Measurements on Er (P63/mmc, hcp, screw component of conical structure, below 20 K, for Er, in the basal plane) yield an ordered moment of 4.3 μB.
Measurements on CrSb (P63/mmc, NiAs type, antiferromagnetic, for Cr) yield an ordered moment of 3 μB.
By experiment, one obtains for Fe3Al (Fe I site, for Fe) an ordered moment of 2.14 μB.
Measurements on Th2Fe17N2.4 (6c site, for Fe, 85 K) yield an ordered moment of 3.26 μB.
By experiment, one obtains for YFe11Ti (I4/mmm, ThMn12 type, 8f site, for Fe) an ordered moment of 1.8 μB.
By experiment, one obtains for ErSi (Cmcm, for Er, 4.2 K) an ordered moment of 6.2 μB.
Measurements on NiMnSb (F-43m, half-Heusler, spin moment only, for Mn) yield an ordered moment of 3.85 μB.
Measurements on URu2Si2 (below the 17.5 K transition, for U) yield an ordered moment of 0.04 μB.
Measurements on MnAs (P63/mmc, NiAs type, induced, antiparallel to Mn moment, for As) yield an ordered moment of 0.23 μB.
Measurements on MnPt (atomically ordered, for Mn) yield an ordered moment of 4.3 μB.
Measurements on UAs (low-temperature ordered state, for U) yield an ordered moment of 2.25 μB.
By experiment, one obtains for Mn (α, site III, for Mn) an ordered moment of 0.6 μB.
By experiment, one obtains for La2CuO4 (approximate, sublattice magnetization, for Cu) an ordered moment of 0.5 μB.
Measurements on CrN (NaCl type, low temperature, for Cr) yield an ordered moment of 2.4 μB.
By experiment, one obtains for RbVI3 (P63/mmc, extrapolated to 0 K, for V) an ordered moment of 1.4 μB.
Measurements on MnSi (P213, B20, approximate, helical ordered state, for Mn) yield an ordered moment of 0.4 μB.
Measurements on Lu2Fe14B (Fe6 site (16k2), for Fe, 77 K) yield an ordered moment of 2.4 μB.
Measurements on CeC2 (powder, CaC2 type, for Ce, along c, 4.2 K) yield an ordered moment of 1.74 μB.
Measurements on LuVO3 (distorted perovskite, for V, 4.2 K) yield an ordered moment of 1.18 μB.
By experiment, one obtains for FeGe2 (I4/mcm, approximate, for Fe, 4.2 K) an ordered moment of 1 μB.
Measurements on CeCu2Si2 (spin-density wave, stoichiometric, approximate, for Ce) yield an ordered moment of 0.1 μB.
By experiment, one obtains for YCo3FeB (2c site, for Fe, 300 K) an ordered moment of 1.9 μB.
Measurements on Co2SiO4 (Co2 site (4c), for Co) yield an ordered moment of 3.35 μB.
Measurements on Ce(Cu0.9Ni0.1)2Ge2 (I4/mmm, powder, ThCr2Si2 type, incommensurate modulated order, for Ce) yield an ordered moment of 0.5 μB.
Measurements on CuNMn3 (tetragonal, Mn I and II sites, approximate, for Mn) yield an ordered moment of 2.85 μB.
By experiment, one obtains for MnFeAs (P4/nmm, Cu2Sb type, M(II) site, mainly Mn, for Mn) an ordered moment of 3.6 μB.
Measurements on IrMn3 (for Mn) yield an ordered moment of 2.6 μB.
By experiment, one obtains for Tb3Fe5O12 (garnet, site C1, for Tb, 160 K) an ordered moment of 2.3 μB.
By experiment, one obtains for GaFeO3 (Pna21, Pc2_1n, Fe2 site, for Fe) an ordered moment of 4.5 μB.
Measurements on U0.34Th0.66Sb (ferromagnetic state; magnetization gives higher value, for U) yield an ordered moment of 0.5 μB.
Measurements on Mn2Sb (P4/nmm, Cu2Sb type, M(I) site, antiparallel to M(II), for Mn) yield an ordered moment of 2.13 μB.
By experiment, one obtains for YCoFe3B (2c site, for Co, 300 K) an ordered moment of 1.5 μB.